Reported measurements

Experiment gives LiI (adiabatic, 298 K) a bulk modulus of 18.83 GPa. Experiments find that KCl0.618Br0.382 (adiabatic, 298 K) has a bulk modulus of 17.02 GPa. Experiments find that LiF has a bulk modulus of 65 GPa. Experiment gives Fe (P63/mmc, hcp, Birch-Murnaghan EoS fit, extrapolated to zero pressure, 298 K) a bulk modulus of 135 GPa. Experiment gives Fe (298 K) a bulk modulus of 166.93 GPa. Experiment gives KCl (adiabatic, from single-crystal elastic constants, 298 K) a bulk modulus of 18.2 GPa. Experiments find that Fe (Im-3m, bcc, 300 K) has a bulk modulus of 166.2 GPa. Experiments find that MgO has a bulk modulus of 165 GPa. Experiment gives NH4Br (solid, from single-crystal elastic constants, cubic, 255 K) a bulk modulus of 16.4 GPa. Experiments find that CeS (powder, isothermal) has a bulk modulus of 82 GPa. Experiments find that Cd (hcp) has a bulk modulus of 50 GPa. Experiment gives CaO (Fm-3m, rock salt, isothermal, converted from adiabatic, 298 K) a bulk modulus of 111.27 GPa. Experiments find that Hg (solid, isothermal, 1 K) has a bulk modulus of 38.2 GPa. Experiments find that Ni2Si (Pnma, orthorhombic Pbnm) has a bulk modulus of 147 GPa. Experiments find that LiH (polycrystal, 7Li isotope, adiabatic, 298 K) has a bulk modulus of 32.5 GPa. Experiment gives Mg2SiO4 (forsterite) a bulk modulus of 129.5 GPa.